formula	formation enthalpy (experimental) [kJ/mol]
NaNO3 (298 K)	-466.83
Fe0.947O (wüstite, 298 K)	-266.3
Mn4N (298 K)	-126.8
AlCl3(H2O)6 (298 K)	-2691
PbSe	-99.997
PH4Br (298 K)	-127.5
SiO2 (tridymite, marked uncertain, 298 K)	-909.1
Y2(SO4)3 (298 K)	-3952
(Mg(OH)2)3MgCl2(H2O)7 (298 K)	-5593.8
TaN (hcp, 298 K)	-243.3
MoCl5 (monoclinic, 298 K)	-526.8
DyCl3 (298.15 K)	-990
Ag2CO3 (298 K)	-506
LuF3 (298 K)	-1701
Ni(NH3)6Cl2 (cubic, 298 K)	-997
HfO2 (298 K)	-1113.5
WCl2 (298 K)	-257.32
Pb3(PO4)2 (298.15 K)	-2594
KF (298 K)	-569
Ca5Si6O17(H2O)5.5 (298 K)	-10687
NH4ClO4 (solid, 298 K)	-295.31
MnO (298 K)	-385.2
MnSe (cubic, 298 K)	-149
PbO (P4/nmm, litharge (red), 298.15 K)	-219.8